Values from experiment

Experiment gives Ti (alpha, for Fe, along c, 877 to 1136 K) a diffusion prefactor D0 of 0.0047 cm²/s.
Experiments find that Zr (α, for Mn, 893 to 1123 K) has a diffusion prefactor D0 of 0.0024 cm²/s.
Experiment gives Si (intrinsic diffusion, low doping, for As) a diffusion prefactor D0 of 22.9 cm²/s.
Experiments find that Al (for Si) has a diffusion prefactor D0 of 0.9 cm²/s.
Experiments find that Nb (polycrystal, for U, 1773 to 2273 K) has a diffusion prefactor D0 of 0.089 cm²/s.
Experiment gives ZnCr2O4 (spinel, for Cr) a diffusion prefactor D0 of 9 cm²/s.
Experiments find that Fe0.3Ni0.7 (polycrystal, chemical interdiffusion coefficient, for Ni, 1193 to 1573 K) has a diffusion prefactor D0 of 2.89 cm²/s.
Experiment gives SiO2 (amorphous, molecular water, from profiles via diffusion-reaction model, for H2O, 473 to 1473 K) a diffusion prefactor D0 of 0.00013 cm²/s.
Experiment gives Al0.506Zn0.494 (for Zn, 633 to 713 K) a diffusion prefactor D0 of 0.048 cm²/s.
Experiments find that Mg2SiO4 (for O, 1548 to 1898 K) has a diffusion prefactor D0 of 0.0035 cm²/s.
Experiment gives GaAs (for Cu, 700 to 1250 K) a diffusion prefactor D0 of 0.03 cm²/s.
Experiment gives Bi2Te3 (for Cu, along c, 473 to 773 K) a diffusion prefactor D0 of 0.071 cm²/s.